Reported measurements

When Mg(OH)2 (CdI2 type, 298 K) is measured, the formation enthalpy is -221 kcal/mol. When LiAlSi2O6 (α-spodumene) is measured, the formation enthalpy is -729.4 kcal/mol. Researchers measured UICl3 (relative to gaseous Br2 or I2, inferred from tabulated entropies, 298 K) and found that its formation enthalpy is -227.3 kcal/mol. When Ni(OH)3 (precipitated solid, 291 K) is measured, the formation enthalpy is -163.2 kcal/mol.